CaCO3 (R-3c, calcite, mineral specific gravity) by measurement -> density 2.7 g/cm³
BeO (printed as specific gravity) by measurement -> density 3 g/cm³
SrSO3 (orthorhombic) by measurement -> density 3.9 g/cm³
Ca5(PO4)3F (P63/m, fluorapatite) by measurement -> density 3.2 g/cm³
SrO (300 K) by measurement -> density 5 g/cm³
TiNbMoTaW (bcc) by measurement -> density 12 g/cm³
TiSi (orthorhombic) by measurement -> density 4.3 g/cm³
CsBr (cubic, 160 K) by measurement -> density 4.5 g/cm³
SiC (α, 273-layer) by measurement -> density 3.2 g/cm³
NiI2 (R-3m, CdCl2 type, 298 K) by measurement -> density 5.8 g/cm³
CaSi5Al2O14(H2O)4 (epistilbite) by measurement -> density 2.2 g/cm³
Bi2(MoO4)3 (tetragonal, 298 K) by measurement -> density 6.1 g/cm³
Pb14As6S23 (P21/m, jordanite, calculated from cell) by measurement -> density 6.4 g/cm³
Ac (298 K) by measurement -> density 10 g/cm³
Pb (polycrystal, cast) by measurement -> density 11 g/cm³
K2Mg(SO4)2(H2O)6 (schoenite) by measurement -> density 2 g/cm³
Mo (298 K) by measurement -> density 10 g/cm³
MgCr2O4 (Fd-3m, spinel) by measurement -> density 4.4 g/cm³
PdHg (P4/mmm, potarite, calculated from cell) by measurement -> density 15 g/cm³
Pr(P3O9)(H2O)3 (P-6, calculated from measured unit cell) by measurement -> density 3 g/cm³
ZnGa2Te4 (298 K) by measurement -> density 5.6 g/cm³
Lu2SiO5 (C2/c, Ce-doped, from X-rays, 298 K) by measurement -> density 7.4 g/cm³
Bi (specific gravity 60/60 F, 289 K) by measurement -> density 9.8 g/cm³
Ta2Si (tetragonal) by measurement -> density 14 g/cm³